[experimental] Te (polycrystal, at 656 nm, native tellurium, polished section, in air): reflectance = 59 %
[experimental] CdS (P63mc, at 540 nm, greenockite (wurtzite)): reflectance = 20 %
[experimental] NiAs2 (at 400 nm, pararammelsbergite, mean of measurements, unpolarised light, polished ore section): reflectance = 58 %
[experimental] Mn (at 668 nm): reflectance = 64 %